formula & method & band gap [eV] \\
\hline
InSb (extrapolated to 0 K, 0 K) & experiment & 0.23 \\
KBr & experiment & 7.5 \\
Cu2O (yellow exciton series limit) & experiment & 2.17 \\
Ga0.75In0.25Sb (polycrystal, electrical and optical, 300 K) & experiment & 0.5 \\
Hg0.8Cd0.2Te (300 K) & experiment & 0.17 \\
CdS (P63mc, wurtzite, 2 K) & experiment & 2.58 \\
ZnSe (F-43m, zincblende) & experiment & 2.83 \\
Ce2SiS5 (monoclinic) & experiment & 2.34 \\
Si (intrinsic, 300 K) & experiment & 1.1 \\
C (Fd-3m, diamond, indirect, to X; spin-orbit splitting removed) & experiment & 5.48 \\
AgGaSiSe4 (orthorhombic, 100 K) & experiment & 2.42 \\
SiC (R3m, 24R, indirect, exciton energy gap, optical absorption, 8 K) & experiment & 2.73 \\
GaSb (approximate value) & experiment & 0.7 \\
Al0.065Ga0.935Sb (from cutoff wavelength 1.55 um) & experiment & 0.8 \\
TmTe (Fm-3m, rocksalt) & experiment & 0.3 \\
AlN (strain-free, from free exciton energies, 2 K) & experiment & 6.08 \\
SiC (6H, indirect, 300 K) & experiment & 3.03 \\
ZnSe (low temperature, exciton energy plus binding energy, exciton spectroscopy) & experiment & 2.82 \\
Rb4Nb6O17 (Ni-loaded photocatalyst powder) & experiment & 3.5 \\
InSb (linear extrapolation to 0 K) & experiment & 0.25 \\
Ca3N2 (Ia-3, α, anti-bixbyite) & experiment & 1.55 \\
Zn2SiO4 (phenakite type) & experiment & 5.4 \\
InSb (rounded value) & experiment & 0.2 \\
CuAlSe2 (298 K) & experiment & 2.67 \\
B (γ (orthorhombic)) & experiment & 2.1 \\
AlSb (300 K) & experiment & 1.63 \\
Ga2Sn2S5 (orthorhombic) & experiment & 2.02 \\
TmSe0.6Te0.4 (Fm-3m, rocksalt) & experiment & 0.04 \\
CdSe (hexagonal, direct, A valence band) & experiment & 1.75 \\
Zn0.5Mg0.5Ga2O4 (Fd-3m, spinel) & experiment & 4.75 \\
GaN (direct) & experiment & 3.47 \\
GaSb (F-43m, zincblende, value for 0 K, optical absorption, 0 K) & experiment & 0.78 \\